Measured properties

compound & method & volume thermal expansion coefficient [10⁻⁶/K] \\
\hline
MnTe (P63/mmc, α, NiAs type, peak value near Néel temperature, 300 K) & experiment & 138 \\
CsF (Fm-3m, NaCl type, 298 K) & experiment & 105 \\
BaSO4 & experiment & 58 \\
SrO & experiment & 42 \\
MgO (periclase, 300 K) & experiment & 31.3 \\
AlI3 (195 to 290 K) & experiment & 230 \\
Ca3Fe2(SiO4)3 (garnet, 673 K) & experiment & 25 \\
Sn & experiment & 62.5 \\